Experimental results

formula, source, thermal conductivity [W/(m K)]
"Al2O3 (R-3c, ceramic, α (corundum), >99.9% purity, high density, 298 K)", measured, 38.9